## Zr (273 to 373 K)
Lab-measured results
linear thermal expansion coefficient: 5.8 10⁻⁶/K

## LiAlSi3O8 (ceramic, beta-spodumene solid solution, synthetic, Li2O:Al2O3:SiO2 1:1:6)
Lab-measured results
linear thermal expansion coefficient: 0.5 10⁻⁶/K

## Pb (273 K)
Lab-measured results
linear thermal expansion coefficient: 28.29 10⁻⁶/K

## Al2O3 (polycrystal, 273 to 600 K)
Lab-measured results
linear thermal expansion coefficient: 6.93 10⁻⁶/K

## ThO2 (Fm-3m, fluorite, 293 to 1623 K)
Lab-measured results
linear thermal expansion coefficient: 9.67 10⁻⁶/K

## Pt0.892Rh0.108 (293 to 1473 K)
Lab-measured results
linear thermal expansion coefficient: 11.3 10⁻⁶/K

## Al2O3 (ceramic, high-alumina ceramic, 99.7% Al2O3 + 0.25% MgO, 273 to 773 K)
Lab-measured results
linear thermal expansion coefficient: 7.3 10⁻⁶/K

## Fe (mean linear coefficient, 273 to 373 K)
Lab-measured results
linear thermal expansion coefficient: 11.9 10⁻⁶/K

## TiB2 (along a, 1000 to 2300 K)
Lab-measured results
linear thermal expansion coefficient: 8 10⁻⁶/K

## Sn (gray, 215 K)
Lab-measured results
linear thermal expansion coefficient: 5.3 10⁻⁶/K

## BN (P63/mmc, hexagonal, along a, 230 K)
Lab-measured results
linear thermal expansion coefficient: -2.9 10⁻⁶/K

## SiC (ceramic, sintered with Al2O3 additive, commercial beta-SiC powder, 298 K)
Lab-measured results
linear thermal expansion coefficient: 2.7 10⁻⁶/K

## ZrMo2O8 (trigonal, along c, 473 to 973 K)
Lab-measured results
linear thermal expansion coefficient: 42.9 10⁻⁶/K

## ZrW2O8 (powder, combustion synthesized, 323 to 973 K)
Lab-measured results
linear thermal expansion coefficient: -5.08 10⁻⁶/K

## TlBr (243 to 398 K)
Lab-measured results
linear thermal expansion coefficient: 51.2 10⁻⁶/K

## Mg (P63/mmc, hcp, along c, 78 to 90 K)
Lab-measured results
linear thermal expansion coefficient: 13.8 10⁻⁶/K